Measurements on PrIr2Zn20 yield a superconducting temperature of 0.05 K. By experiment, one obtains for Tc (hcp) a superconducting temperature of 7.8 K. Measurements on Bi2.2Sr1.7Ca1.1Cu2O8 (ceramic, orthorhombic, nominal composition, oxygen content 8+x undetermined, annealed at 1163 K for 12 h and slowly cooled) yield a superconducting temperature of 83 K. By experiment, one obtains for Nb0.8B2 (P6/mmm, AlB2 type, approximate, not arc-melted) a superconducting temperature of 9.5 K. Measurements on Nb15Mo32.5Ru32.5Rh10Pd10 (P63/mmc, hcp-related, multisite) yield a superconducting temperature of 6.2 K. Measurements on LaBa2Cu3O7 (123, first synthesis, La/Ba site exchange likely) yield a superconducting temperature of 80 K. By experiment, one obtains for ScRe2 (Laves) a superconducting temperature of 4.2 K. By experiment, one obtains for TaC (Fm-3m, NaCl structure, approximate) a superconducting temperature of 10 K. By experiment, one obtains for NbN (powder, cubic, combustion-synthesized powder) a superconducting temperature of 14 K. Measurements on Hg0.8Mo0.2Ba2Ca2Cu3O8.4 (1223, as synthesised, midpoint, nominal composition) yield a superconducting temperature of 124 K. By experiment, one obtains for Tl2CaBa2Cu2O8 (film, 2122, approximate, 2122 phase in multiphase films) a superconducting temperature of 108 K. Measurements on Bi2Sr2Ca2Cu3O10 yield a superconducting temperature of 100 K.